Researchers measured Mo (per N atom relative to free atom, averaged, densest face, for N) and found that its heat of adsorption is 155 kcal/mol.
When Ni (chemisorption, for CO) is measured, the heat of adsorption is 35 kcal/mol.
When Cr2O3 (chemisorption, low coverage, surface pre-reduced in hydrogen, for H2, 298 K) is measured, the heat of adsorption is 36 kcal/mol.
When Pt (Fm-3m, (111) face, fcc, for O) is measured, the heat of adsorption is 85 kcal/mol.
Researchers measured W ((100) face, most strongly bound state (beta3), for CO, 300 K) and found that its heat of adsorption is 93 kcal/mol.
When Ru ((001) face, hcp, initial heat, low coverage, for CO) is measured, the heat of adsorption is 34 kcal/mol.
When Pt ((111) face, low coverage, per adsorbed atom, for N) is measured, the heat of adsorption is 116 kcal/mol.
When Cu2O (initial heat, oxidized surface, for H2, 298 K) is measured, the heat of adsorption is 42 kcal/mol.